Measured properties

According to lab measurements, Hg3(SO4)O2 (P3121, schuetteite) has a unit cell of a = 7.07 Å.

In the laboratory, Cu3FeS8 (fukuchilite, pyrite group) shows a unit cell of a = 5.58 Å.

According to lab measurements, CrOBr (FeOCl type, 300 K) has a unit cell of a = 3.861 Å, b = 8.191 Å, c = 3.23 Å.

According to lab measurements, Fe5Sn4 (high-temperature form, NiAs type) has a unit cell of a = 4.24 Å.

In the laboratory, CeIn3 (powder, measured on cooling, 293 K) shows a unit cell of a = 4.688 Å.

In the laboratory, LaNi5H0.5 (powder, synthesised at 200 C) shows a unit cell of a = 5.015 Å, c = 3.987 Å.

According to lab measurements, YbCo2.4Ga0.6 (P63/mmc, CeNi3 type) has a unit cell of a = 5.033 Å, c = 16.19 Å.

According to lab measurements, Bi0.98Sm0.02Fe0.98Mn0.02O3 (film, Pnma, nominal composition, coexisting with R3c phase) has a unit cell of a = 5.62 Å, b = 15.98 Å, c = 11.26 Å.

According to lab measurements, Ca21Fe3N17 (monoclinic) has a unit cell of a = 6.208 Å, b = 6.103 Å, c = 18.742 Å.

In the laboratory, K3CrF6 (powder, tetragonal) shows a unit cell of a = 8.56 Å, c = 8.62 Å.

According to lab measurements, CsAlSi2O6 (pollucite, cubic) has a unit cell of a = 13.6 Å.

In the laboratory, Ca2Al2.938Fe0.062Si3O12(OH) (zoisite, synthetic, 298 K) shows a unit cell of a = 16.201 Å, b = 5.554 Å, c = 10.034 Å.

According to lab measurements, HfSe2 (hexagonal) has a unit cell of a = 3.745 Å, c = 6.16 Å.

According to lab measurements, La0.5Gd0.5Ba2Cu3O7 (powder, sintered at 960 C, impurity phases present) has a unit cell of a = 3.897 Å, b = 3.899 Å, c = 11.676 Å.

In the laboratory, TaBr5 (powder, orthorhombic) shows a unit cell of a = 6.155 Å.

According to lab measurements, AlAu4 (like A13) has a unit cell of a = 6.92 Å.

According to lab measurements, Sm(OH)3 (hexagonal) has a unit cell of a = 6.35 Å, c = 3.65 Å.

According to lab measurements, Na9Sb(Ge2S6)2 (monoclinic) has a unit cell of a = 7.586 Å, b = 11.574 Å, c = 6.817 Å.

In the laboratory, AgPbBiSe0.25Te2.75 (cubic) shows a unit cell of a = 6.274 Å.

According to lab measurements, Ca0.4Sr0.6Fe11.7La0.3O19 (P63/mmc, ceramic, magnetoplumbite) has a unit cell of a = 5.896 Å, c = 23.137 Å.

According to lab measurements, Bi6Te7 (P-3m1) has a unit cell of a = 4.421 Å, c = 78.2 Å.

In the laboratory, LaCo3Ga2 (HoNi2.6Ga2.4 type) shows a unit cell of a = 8.892 Å, c = 4.176 Å.

According to lab measurements, Pb5Sb4S11 (β, orthorhombic, axis setting b > a > c) has a unit cell of a = 21.29 Å, b = 23.53 Å, c = 4.019 Å.

In the laboratory, Ca2VO4Cl (spodiosite type, orthorhombic) shows a unit cell of a = 6.311 Å, b = 7.14 Å, c = 11.052 Å.

In the laboratory, Ba2InSbO6 (cubic, small cell, half the doubled cell edge) shows a unit cell of a = 4.136 Å.

In the laboratory, Sm(NO3)3(H2O)6 shows a unit cell of a = 6.747 Å, b = 9.156 Å, c = 11.673 Å.

In the laboratory, NdCs(PO3)4 (type IV) shows a unit cell of a = 10.448 Å, b = 9.039 Å, c = 11.233 Å.

In the laboratory, Sm2O3 (monoclinic) shows a unit cell of a = 14.17 Å, b = 3.63 Å, c = 8.84 Å.

In the laboratory, NiVSb (F-43m, half-Heusler) shows a unit cell of a = 5.78 Å.

According to lab measurements, Cs2H2P2O7 has a unit cell of a = 7.967 Å, b = 9.055 Å, c = 11.404 Å.

According to lab measurements, NiO (298 K) has a unit cell of a = 4.168 Å.

According to lab measurements, Hg3Se2F2 (cubic) has a unit cell of a = 8.387 Å.